Values from experiment

[experimental] Si (Fd-3m, film, diamond, cluster-deposited film crystallised by laser annealing): zone-centre TO phonon = 522 cm⁻¹